- PbTiO3 (tetragonal perovskite, single-domain, constant stress, along a, 298 K): static permittivity (measured) 140